Reported measurements

Sb (mean over 0 to 100 C, 273 to 373 K) | measured | heat capacity 25.4 J/(mol K)
ZrC0.94 (300 K) | measured | heat capacity 37.4 J/(mol K)
SmF3 | measured | heat capacity 91.6 J/(mol K)
Cd (mean over 0-100 C, 273 to 373 K) | measured | heat capacity 26.2 J/(mol K)
Na3UO4 (298.15 K) | measured | heat capacity 173 J/(mol K)
U (291 K) | measured | heat capacity 30 J/(mol K)
BeO (273 K) | measured | heat capacity 22.93 J/(mol K)
SrSO4 (298 K) | measured | heat capacity 101.7 J/(mol K)
U3O7 (β, 298.15 K) | measured | heat capacity 215.5 J/(mol K)
LiCl (300 K) | measured | heat capacity 48.1 J/(mol K)
Ag (298 K) | measured | heat capacity 26 J/(mol K)
MoO2 (P21/c, 298 K) | measured | heat capacity 55.98 J/(mol K)
Pr0.65Sr0.35MnO3 (at the Curie temperature, includes magnetic peak, 295 K) | measured | heat capacity 130 J/(mol K)
Cu (average specific heat) | measured | heat capacity 24.8 J/(mol K)
Sb (298 K) | measured | heat capacity 24.8 J/(mol K)
C (diamond) | measured | heat capacity 6.23 J/(mol K)